Reported measurements

In the laboratory, Zr5Si3 (hexagonal) shows a formation enthalpy of -614.2 kJ/mol.